Laboratory data

By experiment, one obtains for H2O (P63/mmc, C10, 273 K) a unit cell of a = 4.51 Å, c = 7.34 Å.